[lab-measured] Er2(MoO4)3 (orthorhombic, mean linear, 298 to 1073 K): linear thermal expansion coefficient = -7.56 10⁻⁶/K
[lab-measured] HfC (ceramic, mean up to the given temperature): linear thermal expansion coefficient = 6.3 10⁻⁶/K
[lab-measured] MgO (periclase, mean up to 1000 C): linear thermal expansion coefficient = 13.8 10⁻⁶/K
[lab-measured] Ni0.508Ti0.492 (austenite, superelastic Nitinol, 296 K): linear thermal expansion coefficient = 11 10⁻⁶/K
[lab-measured] Al2O3 (ceramic, 96% purity substrate): linear thermal expansion coefficient = 7 10⁻⁶/K
[lab-measured] Hg (solid, solid mercury, along c): linear thermal expansion coefficient = 47 10⁻⁶/K
[lab-measured] Na3.5Zr2P0.5Si2.5O12 (ceramic, rhombohedral, sintered body): linear thermal expansion coefficient = 4.1 10⁻⁶/K
[lab-measured] Pd (forged, 313 K): linear thermal expansion coefficient = 11.76 10⁻⁶/K
[lab-measured] SiO2 (amorphous, fused quartz glass): linear thermal expansion coefficient = 0.49 10⁻⁶/K
[lab-measured] BaMoO3 (mean coefficient, undoped): linear thermal expansion coefficient = 9.46 10⁻⁶/K
[lab-measured] Rh (296 to 373 K): linear thermal expansion coefficient = 8.29 10⁻⁶/K
[lab-measured] Si3N4 (ceramic, 273 to 1273 K): linear thermal expansion coefficient = 2.25 10⁻⁶/K
[lab-measured] Cr (293 to 773 K): linear thermal expansion coefficient = 8.7 10⁻⁶/K
[lab-measured] Cu (native copper, 313 K): linear thermal expansion coefficient = 16.98 10⁻⁶/K
[lab-measured] Al2TiO5 (orthorhombic, average over crystal axes, 298 to 1273 K): linear thermal expansion coefficient = 10.1 10⁻⁶/K
[lab-measured] LiAlSi3O8 (solid solution with quartz, mean linear): linear thermal expansion coefficient = 0.5 10⁻⁶/K
[lab-measured] TiO2 (P42/mnm, ceramic, rutile, fully dense sintered, 298 to 1273 K): linear thermal expansion coefficient = 9 10⁻⁶/K
[lab-measured] MnO2 (along c, 300 to 773 K): linear thermal expansion coefficient = 6.93 10⁻⁶/K
[lab-measured] Y (polycrystal, hcp, typical values, averaged from single-crystal data, 1200 K): linear thermal expansion coefficient = 12.8 10⁻⁶/K
[lab-measured] Zn (hexagonal, along c, 303 to 391 K): linear thermal expansion coefficient = 64.5 10⁻⁶/K
[lab-measured] B4C (353 to 1273 K): linear thermal expansion coefficient = 4.6 10⁻⁶/K
[lab-measured] Bi2Te3 (in the basal plane, 200 K): linear thermal expansion coefficient = 12 10⁻⁶/K
[lab-measured] KH2PO4 (along a, 223 to 323 K): linear thermal expansion coefficient = 24.9 10⁻⁶/K
[lab-measured] Sb (273 to 373 K): linear thermal expansion coefficient = 9.9 10⁻⁶/K
[lab-measured] Cu (fcc, 82 to 289 K): linear thermal expansion coefficient = 14.1 10⁻⁶/K
[lab-measured] HgTe (F-43m, zincblende, 85 K): linear thermal expansion coefficient = 1.9 10⁻⁶/K
[lab-measured] Be (P63/mmc, hcp, 273 to 373 K): linear thermal expansion coefficient = 11.54 10⁻⁶/K
[lab-measured] BeO (P63mc, zincite type, mean coefficient on heating, labelled alpha-1000; bulk linear, not along one axis): linear thermal expansion coefficient = 9.1 10⁻⁶/K
[lab-measured] WC: linear thermal expansion coefficient = 4.3 10⁻⁶/K
[lab-measured] Ti2AlN (polycrystal, 211 MAX phase): linear thermal expansion coefficient = 8.8 10⁻⁶/K
[lab-measured] Cu (polycrystal, 100 K): linear thermal expansion coefficient = 10.73 10⁻⁶/K
[lab-measured] B4C (R-3m): linear thermal expansion coefficient = 4.43 10⁻⁶/K